compound, source, heat capacity [J/(mol K)]
"Tl (α, 298.15 K)", experimental, 26.36
Cs (298.15 K), experimental, 31.05
C (298 K), experimental, 8.52
RbCl (298 K), experimental, 51.22
"Be3Al2Si6O18 (beryl, 298.15 K)", experimental, 417.8
B (300 K), experimental, 11.08
"Mg3Al2Si3O12 (pyrope, 298 K)", experimental, 325.6
Na2WO4, experimental, 140
BiCl3 (298 K), experimental, 109
P4O10 (298 K), experimental, 211.85
Sn (298 K), experimental, 27.2
Nb (293 K), experimental, 25.2